| Material | Eg (eV) |
|---|---|
| BiSI | 1.63 |
| BiPt | 0 |